## HgIn2Te4 (I-42m, n-type, rough guide value, 298 K)
Measured results
electron mobility: 200 cm²/(V s)

## InP (n-type, Hall, 300 K)
Measured results
electron mobility: 4750 cm²/(V s)

## GaSb (film, 4e+16 carriers per cm³, n-type, Te-doped, MBE layer on GaAs, Hall, 300 K)
Measured results
electron mobility: 4000 cm²/(V s)

## ZnO (film, 8.2e+20 carriers per cm³, Ga-doped, 2-4 wt.% Ga2O3 in source pellet, deposited at 100 C, Hall)
Measured results
electron mobility: 14.6 cm²/(V s)

## HgBr0.25I1.75 (orthorhombic)
Measured results
electron mobility: 30 cm²/(V s)

## InSb (donor concentration below 5e14 cm-3, Hall factor taken as 1, Hall, 298 K)
Measured results
electron mobility: 78000 cm²/(V s)

## SiO2 (amorphous, film, approximate value)
Measured results
electron mobility: 30 cm²/(V s)

## SiC (R3m, 15R, 600 K)
Measured results
electron mobility: 90 cm²/(V s)

## Si (bulk silicon, ideal value)
Measured results
electron mobility: 1400 cm²/(V s)

## SiC (R3m, 1e+17 carriers per cm³, 15R, 300 K)
Measured results
electron mobility: 400 cm²/(V s)

## In2O3 (film, 1.9e+21 carriers per cm³, Sn-doped, 5.7 wt% SnO2, epitaxial (001) film on YSZ, Hall, 298 K)
Measured results
electron mobility: 42 cm²/(V s)

## HgIn2S4
Measured results
electron mobility: 2 cm²/(V s)

## Ge (n-type, majority carrier, 298 K)
Measured results
electron mobility: 3800 cm²/(V s)

## AgInSe2 (I-42d, chalcopyrite, highest value reached)
Measured results
electron mobility: 750 cm²/(V s)

## Si (diamond, drift, 300 K)
Measured results
electron mobility: 1500 cm²/(V s)

## GaP
Measured results
electron mobility: 130 cm²/(V s)

## Al0.4Ga0.6As (film, approximate, undoped n-type MOCVD layer, substrate removed, 298 K)
Measured results
electron mobility: 230 cm²/(V s)

## WSe2 (P63/mmc, 2H, n-type, in the basal plane, Hall)
Measured results
electron mobility: 100 cm²/(V s)

## CdSe (purest material available, drift, 300 K)
Measured results
electron mobility: 800 cm²/(V s)

## In0.53Ga0.47As (F-43m, zincblende)
Measured results
electron mobility: 12000 cm²/(V s)

## ZnO (purest available material, drift, 300 K)
Measured results
electron mobility: 200 cm²/(V s)

## SnO2 (film, 3.2e+19 carriers per cm³, sputtered in 2% O2/Ar, Hall)
Measured results
electron mobility: 15 cm²/(V s)

## InP (n-type, Hall, 298 K)
Measured results
electron mobility: 4000 cm²/(V s)

## InSb (F-43m, 1e+19 carriers per cm³, zincblende, approximate, doping about 1e19 cm-3, 300 K)
Measured results
electron mobility: 10000 cm²/(V s)

## InSb0.97Te0.03 (F-43m, zinc blende, n-type, degenerate, Hall)
Measured results
electron mobility: 1500 cm²/(V s)

## ScN (Fm-3m, film, 1e+20 carriers per cm³, rock-salt, n-type, approximate, single-crystalline layer, Hall, 300 K)
Measured results
electron mobility: 150 cm²/(V s)

## Si (amorphous, film, donor hopping, glow-discharge film, P-doped and B-compensated, donors 1.1e18 cm-3, drift, 298 K)
Measured results
electron mobility: 0.0002 cm²/(V s)

## GeSe2 (amorphous, trap-limited drift mobility, drift)
Measured results
electron mobility: 0.14 cm²/(V s)

## GaN (film, 1e+15 carriers per cm³, undoped, MBE-grown layer, Hall)
Measured results
electron mobility: 330 cm²/(V s)

## GaAs (film, 5.2e+14 carriers per cm³, undoped n-type vapour-grown epitaxial layer, Hall, 300 K)
Measured results
electron mobility: 7200 cm²/(V s)

## CdS (film, 3.1e+19 carriers per cm³, Cl-doped, H2-annealed 250 C 30 min, Hall, 298 K)
Measured results
electron mobility: 9.5 cm²/(V s)

## CdGa2S4 (I-4, n-type, rough guide value, 298 K)
Measured results
electron mobility: 60 cm²/(V s)